formula, source, zone-centre TO phonon [THz]
"C (Fd-3m, diamond)", experimental, 40
CsBr, experimental, 2.4
Si (degenerate LO and TO at zone centre), experimental, 16